LiAl11O17 (beta-alumina, for Li) by measurement -> activation energy of ionic conduction 0.37 eV
Li7P3S11 (densified glass-ceramic of composition 70Li2S-30P2S5, for Li) by measurement -> activation energy of ionic conduction 0.18 eV
CuTa2O6 (defect perovskite, for Cu) by measurement -> activation energy of ionic conduction 0.36 eV
Li10GeP2S12 (for Li) by measurement -> activation energy of ionic conduction 0.3 eV
Ce0.8Sm0.14Sr0.06O1.87 (ceramic, total conductivity in air, oxygen content nominal, for O, 873 to 1173 K) by measurement -> activation energy of ionic conduction 0.82 eV
AgBr (lower temperature range, probably extrinsic, for Ag, 473 to 563 K) by measurement -> activation energy of ionic conduction 0.8 eV
La0.8Sr0.2Ga0.8Mg0.2O3 (ceramic, high-temperature range, oxygen-deficient, O3-delta, for O) by measurement -> activation energy of ionic conduction 0.78 eV
CsF (polycrystal, from fit of sigma, 823 to 933 K) by measurement -> activation energy of ionic conduction 1.6 eV
Cu2Se (polycrystal, ionic part of conductivity, for Cu, 853 to 1023 K) by measurement -> activation energy of ionic conduction 0.17 eV
NaCl (extrinsic, low-temperature region, for Na) by measurement -> activation energy of ionic conduction 0.89 eV
SrF2 (973 to 1283 K) by measurement -> activation energy of ionic conduction 2.1 eV
KCl (low-temperature range, includes association energy, undeformed or under 4% plastic deformation, 298 to 403 K) by measurement -> activation energy of ionic conduction 1.2 eV
TiO2 (approximate value, stoichiometric, below 1000 K, along a) by measurement -> activation energy of ionic conduction 2 eV
NaCl (extrinsic, associated range, Ca impurities, for Na) by measurement -> activation energy of ionic conduction 0.88 eV
NH4PF6 (powder, 293 to 433 K) by measurement -> activation energy of ionic conduction 1 eV
KAl3Si3O10(OH)2 (muscovite, extrinsic (mainly impurity ions)) by measurement -> activation energy of ionic conduction 0.75 eV
La0.95Sr0.05Ga0.9Mg0.1O2.925 (monoclinic, from log(sigma T) vs 1/T, normal to pseudocubic [001], oxygen content nominal (3-delta), for O) by measurement -> activation energy of ionic conduction 1 eV
KBr (anion contribution, for Br, 573 to 973 K) by measurement -> activation energy of ionic conduction 2.2 eV
K2BaBr4 (703 to 873 K) by measurement -> activation energy of ionic conduction 1.3 eV
Sm0.2Ce0.8O1.9 (ceramic, total conductivity, dominated by grain-boundary resistance, solid-state reaction sample, for O) by measurement -> activation energy of ionic conduction 1 eV
Ag3.32Mg1.32Al20.68O34 (β''-alumina, typical Mg-stabilised composition, for Ag) by measurement -> activation energy of ionic conduction 0.19 eV
Na2SiO3 (amorphous, glass, dc conductivity, for Na) by measurement -> activation energy of ionic conduction 0.64 eV
NH4H2(IO3)3 (for H) by measurement -> activation energy of ionic conduction 0.36 eV
TlBr (polycrystal, from fit of sigma, 568 to 693 K) by measurement -> activation energy of ionic conduction 1.1 eV
NaAl11O17 (β-alumina, for Na) by measurement -> activation energy of ionic conduction 0.17 eV
NaI (extrinsic, low-temperature range, 443 to 623 K) by measurement -> activation energy of ionic conduction 0.6 eV
KI (Fm-3m, NaCl structure, 493 to 673 K) by measurement -> activation energy of ionic conduction 0.85 eV
CuI (α, 675 to 875 K) by measurement -> activation energy of ionic conduction 0.2 eV
LiVPO4F (tavorite, for Li) by measurement -> activation energy of ionic conduction 0.75 eV
CaF2 (833 to 1273 K) by measurement -> activation energy of ionic conduction 2 eV
BaZr0.99Y0.01O3 (ceramic, cubic perovskite, total conductivity, wet N2 or Ar, 95% dense, oxygen-deficient) by measurement -> activation energy of ionic conduction 0.61 eV
Ba0.894U0.102Ce0.004F2.208 (for F) by measurement -> activation energy of ionic conduction 0.53 eV